Values from experiment

formula, source, unit cell
Sn6Bi2Se9 (orthorhombic), measured, "a = 4.21 Å, b = 13.9 Å, c = 32.12 Å"